{"formula": "LiF (higher-temperature range, for Li, 833 to 1043 K)", "source": "experimental", "diffusion prefactor D0 [cm²/s]": 2.3}
{"formula": "Ti (β, low-temperature term of two-exponential fit, for P, 1220 to 1900 K)", "source": "experimental", "diffusion prefactor D0 [cm²/s]": 0.00362}
{"formula": "Al (chemical diffusion, 0-0.5 at.% Si, for Si, 617 to 904 K)", "source": "experimental", "diffusion prefactor D0 [cm²/s]": 0.346}
{"formula": "MgO (for Fe, 1323 to 1993 K)", "source": "experimental", "diffusion prefactor D0 [cm²/s]": 8.93e-05}
{"formula": "SiO2 (amorphous, for Si, 1373 to 1673 K)", "source": "experimental", "diffusion prefactor D0 [cm²/s]": 328}
{"formula": "Th (chemical diffusion, for H, 573 to 1173 K)", "source": "experimental", "diffusion prefactor D0 [cm²/s]": 0.00292}
{"formula": "CdTe (for Cu, 563 to 623 K)", "source": "experimental", "diffusion prefactor D0 [cm²/s]": 8.2e-08}
{"formula": "Fe0.85V0.15 (α, chemical diffusion, for V, 1223 to 1523 K)", "source": "experimental", "diffusion prefactor D0 [cm²/s]": 0.7}
{"formula": "GaAs (for Au, 700 to 1250 K)", "source": "experimental", "diffusion prefactor D0 [cm²/s]": 0.29}
{"formula": "MgAl2O4 (Fd-3m, spinel, for O, 1623 to 1873 K)", "source": "experimental", "diffusion prefactor D0 [cm²/s]": 1500}
{"formula": "Ag (Fm-3m, fcc, for Ag, 913 to 1228 K)", "source": "experimental", "diffusion prefactor D0 [cm²/s]": 0.67}
{"formula": "Ni (from jump frequency in dilute Ni alloys, for D, 125 to 160 K)", "source": "experimental", "diffusion prefactor D0 [cm²/s]": 0.00088}
{"formula": "Si (interstitial oxygen, for O)", "source": "experimental", "diffusion prefactor D0 [cm²/s]": 0.11}
{"formula": "GaAs (F-43m, zincblende, high arsenic pressure, for S)", "source": "experimental", "diffusion prefactor D0 [cm²/s]": 0.0185}
{"formula": "Fe (polycrystal, α, for Fe, 911 to 1041 K)", "source": "experimental", "diffusion prefactor D0 [cm²/s]": 27.5}
{"formula": "Hf (polycrystal, β, contains 2.7% Zr, for Hf, 2058 to 2433 K)", "source": "experimental", "diffusion prefactor D0 [cm²/s]": 0.0048}
{"formula": "LiNbO3 (y-cut, x-propagating waveguide, perpendicular to surface, for Ti, in the basal plane)", "source": "experimental", "diffusion prefactor D0 [cm²/s]": 0.0021}
{"formula": "V (Im-3m, bcc, for V, 1915 to 2115 K)", "source": "experimental", "diffusion prefactor D0 [cm²/s]": 173}
{"formula": "Al0.8483Zn0.1517 (polycrystal, for Zn, 585 to 782 K)", "source": "experimental", "diffusion prefactor D0 [cm²/s]": 0.324}
{"formula": "InAs (for Cd)", "source": "experimental", "diffusion prefactor D0 [cm²/s]": 0.000425}
{"formula": "Al (Fm-3m, fcc, for Al, 723 to 923 K)", "source": "experimental", "diffusion prefactor D0 [cm²/s]": 1.71}
{"formula": "Au0.8Ni0.2 (polycrystal, for Au)", "source": "experimental", "diffusion prefactor D0 [cm²/s]": 0.05}
{"formula": "Li (bcc, divacancy term of two-exponential fit, for Li)", "source": "experimental", "diffusion prefactor D0 [cm²/s]": 9.5}
{"formula": "PdH0.69 (α', corrected for concentration dependence of chemical potential, for H, 273 to 333 K)", "source": "experimental", "diffusion prefactor D0 [cm²/s]": 0.011}
{"formula": "Cu (Cu against alloy with 15-20.7 at% Al, for Al, 773 to 1123 K)", "source": "experimental", "diffusion prefactor D0 [cm²/s]": 0.071}
{"formula": "Ni (for Cr, 1400 to 1600 K)", "source": "experimental", "diffusion prefactor D0 [cm²/s]": 1.1}
{"formula": "Al (for Al, 573 to 873 K)", "source": "experimental", "diffusion prefactor D0 [cm²/s]": 2.3}
{"formula": "Zr0.9016Nb0.0984 (for Zr, 1173 to 1473 K)", "source": "experimental", "diffusion prefactor D0 [cm²/s]": 0.0004}
{"formula": "LiF (for F)", "source": "experimental", "diffusion prefactor D0 [cm²/s]": 74}
{"formula": "Fe (γ (fcc), for Fe, 1444 to 1634 K)", "source": "experimental", "diffusion prefactor D0 [cm²/s]": 0.49}
{"formula": "GaAs (for Se, 1298 to 1473 K)", "source": "experimental", "diffusion prefactor D0 [cm²/s]": 3000}
{"formula": "KAlSi3O8 (microcline, for Sr, 1073 to 1143 K)", "source": "experimental", "diffusion prefactor D0 [cm²/s]": 0.0005}